Laboratory data

LiEu0.45Gd0.5Sm0.05(WO4)2 (I41/a, powder, scheelite, 298 K) | lab-measured | unit cell a = 5.204 Å, c = 11.271 Å
Zn2PtO4 (Fd-3m, inverse spinel, synthesised at 900 C under 200 atm oxygen) | lab-measured | unit cell a = 8.549 Å